Na10Be4Si4O17 (P-43m, Be-O(3), one per tetrahedron, for Be-O) | experimental | bond length 1.7 Å
FeP4 (P21/c, monoclinic, average of the six M-P bonds, for Fe-P) | experimental | bond length 2.3 Å
AgGaS2 (I-42d, chalcopyrite, for Ag-S) | experimental | bond length 2.6 Å
TiO2 (Pbca, brookite, Ti-O(Ib) bond, shortest, for Ti-O, 553 K) | experimental | bond length 1.9 Å
AlAs (F-43m, zincblende, from lattice constant, for Al-As, 298 K) | experimental | bond length 2.5 Å
LuFe2O4 (C2/m, mean over distorted FeO5 bipyramid, for Fe-O, 300 K) | experimental | bond length 2 Å
(NH4)2Cu(SO4)2(H2O)6 (water H2O(7), first H, riding-motion corrected, for O-H) | experimental | bond length 0.98 Å
Ca3Al2Si3O12 (Ia-3d, grossular garnet, for Al-O, 298 K) | experimental | bond length 1.9 Å
Zn (solid, listed as at melting point, for Zn-Zn) | experimental | bond length 2.6 Å
SnFe0.4Mo6S8 (shortest Fe-S distance, Fe on partly filled channel site, for Fe-S) | experimental | bond length 2.2 Å
KH2PO4 (shorter O-H distance in hydrogen bond, for O-H, 298 K) | experimental | bond length 1.1 Å
CdF2 (Fm-3m, CaF2 structure, for Cd-F) | experimental | bond length 2.3 Å
Tl (close-packed hexagonal, for Tl-Tl, 298 K) | experimental | bond length 3.4 Å
CaC2 (for C-C) | experimental | bond length 1.2 Å
IRh4Sb12 (Im-3, filled skutterudite, for I-Sb) | experimental | bond length 3.5 Å
PrBa2Cu3O7 (orthorhombic, Pr-O(3) bond, for Pr-O) | experimental | bond length 2.5 Å
Sr2VO4 (I4/mmm, powder, K2NiF4 type, for V-O, 200 K) | experimental | bond length 1.9 Å
MnTe (P63/mmc, NiAs type, for Mn-Te) | experimental | bond length 2.9 Å
Dy2(SO4)3(H2O)8 (to O(1), one of eight Dy-O, for Dy-O) | experimental | bond length 2.4 Å
ZrAl2 (P63/mmc, C14, MgZn2 type Laves phase, for Zr-Zr) | experimental | bond length 3.2 Å
PrNiO3 (powder, average over the NiO6 octahedron, for Ni-O) | experimental | bond length 1.9 Å
LiNi0.75Co0.15Mn0.1O2 (R-3m, 3a site, average over mixed cations, for Ni-O) | experimental | bond length 2 Å
Rb2S (Fm-3m, antifluorite, for Rb-S) | experimental | bond length 3.3 Å
Gd2Cl3N (shared tetrahedron edge, shortest Gd-Gd, for Gd-Gd) | experimental | bond length 3.4 Å